Experimental results

- NiO (for Co, 1273 to 1673 K): activation energy of diffusion (lab-measured) 186 kJ/mol
- Fe0.247Ni0.753 (polycrystal, for W): activation energy of diffusion (lab-measured) 317 kJ/mol
- Nb0.15Zr0.85 (polycrystal, for Nb, 1473 to 1773 K): activation energy of diffusion (lab-measured) 243 kJ/mol
- Ag0.883In0.117 (for In, 846 to 1161 K): activation energy of diffusion (lab-measured) 161 kJ/mol
- Pr (polycrystal, β, for Pr): activation energy of diffusion (lab-measured) 123 kJ/mol
- Nb (polycrystal, for Co, 1834 to 2325 K): activation energy of diffusion (lab-measured) 295 kJ/mol
- Co (polycrystal, 1133 K to Curie temperature, for Mn): activation energy of diffusion (lab-measured) 232 kJ/mol
- Mo (polycrystal, for V, 1803 to 1998 K): activation energy of diffusion (lab-measured) 473 kJ/mol
- La (Im-3m, γ, bcc, for La): activation energy of diffusion (lab-measured) 103 kJ/mol
- Fe0.98Zn0.02 (interdiffusion, for Zn, 1068 to 1169 K): activation energy of diffusion (lab-measured) 256 kJ/mol
- U (for Au, 1058 to 1280 K): activation energy of diffusion (lab-measured) 127 kJ/mol
- V (Im-3m, bcc, for N): activation energy of diffusion (lab-measured) 151 kJ/mol